Laboratory data

GaAs ((001) face, ZnSe on GaAs(001), Se-rich interface, with ZnSe) | lab-measured | size of the conduction band offset 0.75 eV
Lu2O3 (film, with Si) | lab-measured | size of the conduction band offset 2.1 eV
InN (film, nonpolar a-plane, from measured valence offset and known gaps, with GaN, GaN's edge is higher) | lab-measured | size of the conduction band offset 2 eV
Si (superclean thermal oxide, barrier for electron emission from Si, assuming oxide effective mass 0.42, with SiO2, SiO2's edge is higher) | lab-measured | size of the conduction band offset 3.5 eV
La2O3 (film, with Si) | lab-measured | size of the conduction band offset 2.3 eV
GaN (approximate value, with AlN) | lab-measured | size of the conduction band offset 1.75 eV
SiC (F-43m, (001) face, 3C, with SiO2, SiO2's edge is higher) | lab-measured | size of the conduction band offset 3.6 eV
SiC (4H, with Al2O3, Al2O3's edge is higher) | lab-measured | size of the conduction band offset 1.7 eV
Si (amorphous, film, hydrogenated a-Si:H on crystalline Si, n/p and p/n junctions, with Si) | lab-measured | size of the conduction band offset 0.14 eV
CuI (with Ga2O3) | lab-measured | size of the conduction band offset 1.25 eV
ZnO (film, sputtered ZnO, with GaN, GaN's edge is higher) | lab-measured | size of the conduction band offset 0.7 eV
Ga2O3 (β, Ga2O3 deposited by PLD, with AlN) | lab-measured | size of the conduction band offset 1.75 eV
GaAs (with Al0.3Ga0.7As, Al0.3Ga0.7As's edge is higher) | lab-measured | size of the conduction band offset 0.24 eV
Sm2O3 (film, with Si) | lab-measured | size of the conduction band offset 1.6 eV
Ge (approximate, non-degenerate Ge on non-degenerate GaAs, from heterojunction electrical characteristics, with GaAs) | lab-measured | size of the conduction band offset 0.15 eV
GaAs (average over several GaAs faces, amorphous and crystalline Ge, with Ge, GaAs's edge is higher) | lab-measured | size of the conduction band offset 0.19 eV